Laboratory data

formula & method & resistivity [μΩ cm] \\
\hline
Mg (298 K) & experiment & 4.53 \\
MnAs (323 K) & experiment & 670 \\
Au0.0055Ag0.9945 (1 wt% Au, 400 K) & experiment & 2.42 \\
Cr0.98Pd0.02 (electrical conductivity, 373 K) & experiment & 21.47 \\
Cu0.256Au0.744 (10 wt% Cu, 273 K) & experiment & 10.7 \\
Au0.395Pd0.531Mo0.074 (Au-40 wt% Pd-5 wt% Mo) & experiment & 100 \\
Ni (Fm-3m, fcc, 293 K) & experiment & 6.85 \\
Pd0.61Cu0.39 (fcc, disordered solid solution, composition approximate) & experiment & 47 \\
In (heading says room temperature, text says near 0 C) & experiment & 8.4 \\
Na (Im-3m, bcc) & experiment & 4.76 \\
Fe (800 K) & experiment & 58.6 \\
Nb (temperature probably about 25 C, 298 K) & experiment & 14.1 \\